Na2CO3 (monoclinic, 298 K) by measurement -> standard entropy 135 J/(mol K)